NaNO3 (nitratite) was studied experimentally, and its density equals 2.3 g/cm³.

Fe(NH4)3F6 (298 K) was studied experimentally, and its density equals 2 g/cm³.

As measured, HNO3(H2O) (Pna21, 194 K) is found to have a density of 1.8 g/cm³.

As measured, AgIO3 (Pca21, orthorhombic) is found to have a density of 5.9 g/cm³.

Ba3(AsO4)2 (R-3m, trigonal) was studied experimentally, and its density equals 5.6 g/cm³.

SrNi0.5Mo0.5O3 (perovskite, from unit-cell volume) was studied experimentally, and its density equals 5.8 g/cm³.

As measured, Ce2S3 (α) is found to have a density of 5 g/cm³.

As measured, CuInS2 (I-42d, chalcopyrite) is found to have a density of 4.8 g/cm³.

RbN3 was studied experimentally, and its density equals 2.8 g/cm³.

Lu2O3 (cubic, 293 K) was studied experimentally, and its density equals 9.4 g/cm³.

CrCl2 (Pnnm, orthorhombic) was studied experimentally, and its density equals 2.9 g/cm³.

Li3MnN2 (cubic, CaF2-type superstructure) was studied experimentally, and its density equals 3.1 g/cm³.

As measured, Ti (polycrystal, hot-pressed powder, 100% dense) is found to have a density of 4.5 g/cm³.

K2ZrF6 (Cmcm, orthorhombic) was studied experimentally, and its density equals 3.6 g/cm³.

Nb3B4 was studied experimentally, and its density equals 7.3 g/cm³.

CrB2 was studied experimentally, and its density equals 5.2 g/cm³.

Be17Nb2 (rhombohedral) was studied experimentally, and its density equals 3.2 g/cm³.

CuFeS1.90 (chalcopyrite, tetragonal, 298 K) was studied experimentally, and its density equals 4.1 g/cm³.

As measured, SnP3 (273 K) is found to have a density of 4.1 g/cm³.

As measured, ThSiTe (powder, tetragonal, calculated from X-ray cell) is found to have a density of 8.1 g/cm³.

Cu2S (chalcocite, average for natural mineral samples) was studied experimentally, and its density equals 5.7 g/cm³.

As measured, MnBr2 (given as specific gravity) is found to have a density of 4.4 g/cm³.

BN (ceramic, 0 to 5% porosity) was studied experimentally, and its density equals 2.2 g/cm³.

As measured, SiO2 (tridymite) is found to have a density of 2.2 g/cm³.

As measured, Al2O3 (ceramic, 99.7% purity, 0.2% porosity) is found to have a density of 4 g/cm³.

As measured, CuI (F-43m, zincblende) is found to have a density of 5.7 g/cm³.

As measured, Al2O3 (R-3c, ruby, doped with 1.6e19 cm-3 Cr3+, 300 K) is found to have a density of 4 g/cm³.

AgInS2 (I-42d, chalcopyrite) was studied experimentally, and its density equals 5 g/cm³.

As measured, MnSO4(H2O)1 (specific gravity, 288 K) is found to have a density of 2.8 g/cm³.

As measured, BaCO3 (Pnma, witherite, specific gravity of mineral) is found to have a density of 4.3 g/cm³.

As measured, Na2MoO4(H2O)2 (Pbca, 298 K) is found to have a density of 2.5 g/cm³.

As measured, KHSi2O5 (orthorhombic, 288 K) is found to have a density of 2.4 g/cm³.